- HgTe (300 K): static permittivity (measured) 20
- SrO (Fm-3m, rocksalt): static permittivity (measured) 13
- MgTiO3 (R-3, ceramic, ilmenite): static permittivity (measured) 20
- Na0.475K0.475Ca0.05Nb0.95Ti0.05O3 (ceramic, at 10 kHz): static permittivity (measured) 1320